Laboratory data

## Ag (273 to 373 K)
Experimental results
linear thermal expansion coefficient: 19 10⁻⁶/K

## GaAs (F-43m, zinc-blende)
Experimental results
linear thermal expansion coefficient: 5.5 10⁻⁶/K

## Al (293 to 573 K)
Experimental results
linear thermal expansion coefficient: 27 10⁻⁶/K

## BN (ceramic, cubic, 298 to 773 K)
Experimental results
linear thermal expansion coefficient: 3.4 10⁻⁶/K

## Al (mean over usual furnace temperature range)
Experimental results
linear thermal expansion coefficient: 28 10⁻⁶/K

## LiNbO3 (linear term of polynomial fit, 25 C reference, along c, 298 K)
Experimental results
linear thermal expansion coefficient: 7.5 10⁻⁶/K

## La2Zr1.8Ta0.2O7 (1273 K)
Experimental results
linear thermal expansion coefficient: 8.7 10⁻⁶/K

## ZrC (cubic, 293 to 1073 K)
Experimental results
linear thermal expansion coefficient: 6.4 10⁻⁶/K